compound & method & activation energy of diffusion [eV] \\
\hline
InP (F-43m, zincblende, for Cd) & experiment & 1.9 \\
SiO2 (amorphous, film, Sb2O5 vapour source in O2 + N2, Sb about 5e19 cm-3, for Sb) & experiment & 8.8 \\